{"formula": "Mn(OH)2 (precipitated, 298 K)", "source": "experimental", "standard entropy [J/(mol K)]": 99.2}
{"formula": "CdI2 (298 K)", "source": "experimental", "standard entropy [J/(mol K)]": 168}
{"formula": "BN (P63/mmc, hexagonal, 298 K)", "source": "experimental", "standard entropy [J/(mol K)]": 14.8}
{"formula": "LiF (298 K)", "source": "experimental", "standard entropy [J/(mol K)]": 35.58}
{"formula": "K2O (298.15 K)", "source": "experimental", "standard entropy [J/(mol K)]": 102}
{"formula": "Tl2O (298 K)", "source": "experimental", "standard entropy [J/(mol K)]": 134.31}
{"formula": "InI (298 K)", "source": "experimental", "standard entropy [J/(mol K)]": 130}
{"formula": "KNO3 (Pnma, orthorhombic G0_2 type, 298 K)", "source": "experimental", "standard entropy [J/(mol K)]": 132.9}
{"formula": "SnI2 (monoclinic)", "source": "experimental", "standard entropy [J/(mol K)]": 167}
{"formula": "SrWO4 (298 K)", "source": "experimental", "standard entropy [J/(mol K)]": 133.9}
{"formula": "TlCl", "source": "experimental", "standard entropy [J/(mol K)]": 108.37}
{"formula": "K3Al5(PO4)8H6(H2O)18 (potassium taranakite, 298 K)", "source": "experimental", "standard entropy [J/(mol K)]": 1328.1}
{"formula": "ZrSiO4 (zircon, 298 K)", "source": "experimental", "standard entropy [J/(mol K)]": 82.52}
{"formula": "Zn3As2 (tetragonal, 298 K)", "source": "experimental", "standard entropy [J/(mol K)]": 165.3}
{"formula": "SiO2 (α-cristobalite, 298 K)", "source": "experimental", "standard entropy [J/(mol K)]": 42.68}
{"formula": "ZnCl2 (298 K)", "source": "experimental", "standard entropy [J/(mol K)]": 108}
{"formula": "VC0.88 (298 K)", "source": "experimental", "standard entropy [J/(mol K)]": 28.37}
{"formula": "WCl6", "source": "experimental", "standard entropy [J/(mol K)]": 254}
{"formula": "As (gray metal, 298 K)", "source": "experimental", "standard entropy [J/(mol K)]": 35}
{"formula": "CeO2 (Fm-3m, C1 type, fluorite, 298 K)", "source": "experimental", "standard entropy [J/(mol K)]": 62.3}
{"formula": "Y (α, 298 K)", "source": "experimental", "standard entropy [J/(mol K)]": 44.5}
{"formula": "Yb2O3 (298 K)", "source": "experimental", "standard entropy [J/(mol K)]": 133.14}
{"formula": "Y2O3 (298 K)", "source": "experimental", "standard entropy [J/(mol K)]": 99.16}
{"formula": "Th3Si5 (hexagonal, 298 K)", "source": "experimental", "standard entropy [J/(mol K)]": 213.4}
{"formula": "Ca2Si3O8(H2O)2.5 (298 K)", "source": "experimental", "standard entropy [J/(mol K)]": 271.5}
{"formula": "Al2O3 (298 K)", "source": "experimental", "standard entropy [J/(mol K)]": 51.07}
{"formula": "NaBO2 (298 K)", "source": "experimental", "standard entropy [J/(mol K)]": 73.53}
{"formula": "U (orthorhombic, 298 K)", "source": "experimental", "standard entropy [J/(mol K)]": 50}
{"formula": "HgSO4 (298 K)", "source": "experimental", "standard entropy [J/(mol K)]": 140.2}
{"formula": "NaF (villiaumite, 298 K)", "source": "experimental", "standard entropy [J/(mol K)]": 51.5}
{"formula": "(NH4)3ZrF7 (cubic)", "source": "experimental", "standard entropy [J/(mol K)]": 337}
{"formula": "CuSO4(H2O)3 (298 K)", "source": "experimental", "standard entropy [J/(mol K)]": 221}